Experimental results

Fe (Im-3m, α) was studied experimentally, and its thermal conductivity equals 80 W/(m K).
As measured, Y (373 K) is found to have a thermal conductivity of 15 W/(m K).
As measured, C (diamond, CVD diamond) is found to have a thermal conductivity of 1500 W/(m K).
Ge2Sb2Te5 (amorphous, film) was studied experimentally, and its thermal conductivity equals 0.2 W/(m K).
As measured, BN (ceramic, perpendicular to pressing direction, 2.08 g/cm3, contains 6% B2O3, 373 K) is found to have a thermal conductivity of 44 W/(m K).
As measured, Pu (298 K) is found to have a thermal conductivity of 6.5 W/(m K).
As measured, Ni (commercially pure, 293 K) is found to have a thermal conductivity of 89 W/(m K).
As measured, WC (ceramic, 1373 K) is found to have a thermal conductivity of 43 W/(m K).
BeO (298 K) was studied experimentally, and its thermal conductivity equals 240 W/(m K).
Ni3B was studied experimentally, and its thermal conductivity equals 42 W/(m K).
TiO2 (ceramic, approximate, 1473 K) was studied experimentally, and its thermal conductivity equals 3.3 W/(m K).
As measured, Si3N4 (ceramic, β, approximate; conventionally sintered from high-purity Si3N4 powder with sintering additives, saturation value at long sintering time) is found to have a thermal conductivity of 110 W/(m K).
As measured, BeO (ceramic, density 2.92 g/cm3, 373 K) is found to have a thermal conductivity of 215 W/(m K).
As measured, Al2O3 (ceramic, 99.5% alumina, specific gravity 3.89, 1073 K) is found to have a thermal conductivity of 6.3 W/(m K).
As measured, AlN (P63mc, wurtzite, 250 K) is found to have a thermal conductivity of 500 W/(m K).
Sr (Fm-3m, FCC, 298 K) was studied experimentally, and its thermal conductivity equals 35 W/(m K).
As measured, SiC (beta, 173 K) is found to have a thermal conductivity of 223 W/(m K).
As measured, K (solid) is found to have a thermal conductivity of 104 W/(m K).
As measured, Ni (73 K) is found to have a thermal conductivity of 116 W/(m K).
As measured, Au0.504Ag0.496 (373 K) is found to have a thermal conductivity of 89 W/(m K).
Al0.9556Mg0.0444 (at solidus, along solidification direction, 866 K) was studied experimentally, and its thermal conductivity equals 169 W/(m K).
BiSbTe3 (lattice part, p-type) was studied experimentally, and its thermal conductivity equals 1 W/(m K).
As measured, BeO (ceramic, commercial substrate ceramic) is found to have a thermal conductivity of 240 W/(m K).
Cr (293 K) was studied experimentally, and its thermal conductivity equals 90 W/(m K).
NaF (polycrystal, pressed compact, 298 K) was studied experimentally, and its thermal conductivity equals 9.2 W/(m K).
AlN (ceramic, spark plasma sintered with Y2O3-CaO-B additive) was studied experimentally, and its thermal conductivity equals 90 W/(m K).
K (298 K) was studied experimentally, and its thermal conductivity equals 100 W/(m K).
BeO (99% purity beryllia, 298 K) was studied experimentally, and its thermal conductivity equals 216 W/(m K).
TiC (approximate value, 1773 K) was studied experimentally, and its thermal conductivity equals 30 W/(m K).
As measured, Np (298 K) is found to have a thermal conductivity of 6.3 W/(m K).
As measured, Bi (544.6 K) is found to have a thermal conductivity of 6.5 W/(m K).
TiC (ceramic, specific gravity 4.5, 293 K) was studied experimentally, and its thermal conductivity equals 29 W/(m K).